GaAs (for Cd, 1123 to 1423 K) | experimental | activation energy of diffusion 2.6 eV